Si3N4 (ceramic, 10 kg load, 4 wt% Y2O3 additive, 298 K) was studied experimentally, and its Vickers hardness equals 16 GPa. InAs (polycrystal, 50 g load) was studied experimentally, and its Vickers hardness equals 3.5 GPa.